Values from experiment

According to lab measurements, CdSe (P63mc, wurtzite, in the basal plane) has a hole mass of 0.4 m_e.
According to lab measurements, InSb (directional geometric average mass) has a hole mass of 0.4 m_e.
According to lab measurements, PbTe (low temperature, transverse) has a hole mass of 0.028 m_e.
According to lab measurements, GaN (hexagonal, 300 K) has a hole mass of 0.8 m_e.
In the laboratory, PbSe (Fm-3m, NaCl-type, density-of-states) shows a hole mass of 0.043 m_e.
In the laboratory, P (black phosphorus, cyclotron mass, field perpendicular to ab plane, 10.4 meV) shows a hole mass of 0.44 m_e.
In the laboratory, GaAs (split-off, band-edge density-of-states, low-temperature limit, 0 K) shows a hole mass of 0.15 m_e.
According to lab measurements, GaSb (F-43m, zincblende, heavy holes) has a hole mass of 0.34 m_e.
In the laboratory, AgBr (polaron mass, uppermost valence band at L point, along perpendicular to [111]) shows a hole mass of 0.79 m_e.
In the laboratory, InP (p-type, cyclotron mass, B along [100], light holes, 110 K) shows a hole mass of 0.12 m_e.
In the laboratory, CuGaSe2 (uppermost valence band V1 (Gamma7), 10 K) shows a hole mass of 1.2 m_e.
According to lab measurements, InAs (single overall value) has a hole mass of 0.41 m_e.
According to lab measurements, HgTe has a hole mass of 0.42 m_e.
According to lab measurements, InSb (1e+14 carriers per cm³, along [111], 10 to 65 K) has a hole mass of 0.45 m_e.
According to lab measurements, Bi2Te3 (six-valley band, longitudinal, 298 K) has a hole mass of 0.21 m_e.
According to lab measurements, Te (along c) has a hole mass of 0.26 m_e.
According to lab measurements, GaN (hexagonal, density-of-states, average of published reports) has a hole mass of 1.2 m_e.
According to lab measurements, GaAs (low temperature, light holes) has a hole mass of 0.082 m_e.
In the laboratory, Bi2Te3 (curvature mass of one valley, longitudinal, 298 K) shows a hole mass of 0.21 m_e.
According to lab measurements, InAs (p-type, from Kane-theory analysis, heavy holes) has a hole mass of 0.4 m_e.
In the laboratory, Cd4Sb3 (β) shows a hole mass of 0.35 m_e.
In the laboratory, PbSe (L valleys [111], band curvature mass, transverse, 298 K) shows a hole mass of 0.047 m_e.
In the laboratory, GaN (hexagonal) shows a hole mass of 0.96 m_e.
According to lab measurements, GaAs (F-43m, zincblende, parallel to [111], light holes, 10 K) has a hole mass of 0.082 m_e.